Experimental results

Al2O3 (R-3c, ceramic, α, corundum, high purity, near theoretical density, microwave frequency) | lab-measured | static permittivity 10
Bi4Ti3O12 (film, rf sputtered at 550 C, 0.50 um thick) | lab-measured | static permittivity 200
BaTiO3 (single-domain, perpendicular to polar direction, along a, 293 K) | lab-measured | static permittivity 4770
PbNb2O6 (ceramic, about 96% dense, 298 K) | lab-measured | static permittivity 430
Ba4LaTiTa3O15 (ceramic, microwave frequency) | lab-measured | static permittivity 42.3
Ba1.6Na1.4Li0.4Nb5O15 (tetragonal tungsten bronze, along c) | lab-measured | static permittivity 50
TiO2 (P42/mnm, rutile, at 100 MHz, along c, 290 to 295 K) | lab-measured | static permittivity 170
BeO (ceramic, 99.5% pure ceramic, at 1 MHz) | lab-measured | static permittivity 6.7
Y2O3 (ceramic, plasma-sprayed coating, at 1 MHz) | lab-measured | static permittivity 11.75
Ge (at 0.1 GHz) | lab-measured | static permittivity 16
Cu3Nb2O8 (ceramic, at microwave frequency) | lab-measured | static permittivity 15.6
LiTaO3 (congruent Li/Ta=0.946, at 1-50 kHz, along c) | lab-measured | static permittivity 41
GaAs (F-43m, zinc blende, 300 K) | lab-measured | static permittivity 13.18
PbMg0.2233Nb0.4467Ti0.33O3 (poled, free (constant stress), perpendicular to poling axis, in the basal plane) | lab-measured | static permittivity 1600
Al2O3 (R-3c, sapphire, 1 kHz to 1 GHz, along c, 573 K) | lab-measured | static permittivity 12.1
Li2Mg1.1Ti0.7Nb0.2O4 (ceramic, rock salt, at microwave frequency) | lab-measured | static permittivity 16.19